Values from experiment

## CuO (tenorite)
Experimental results
birefringence: 0.54